compound	diffusion prefactor D0 (experimental) [cm²/s]
Ti (polycrystal, β, high-activation-energy term of two-exponential fit, for Cr, 1243 to 1923 K)	14
Fe (for Mn, 1073 to 1173 K)	0.35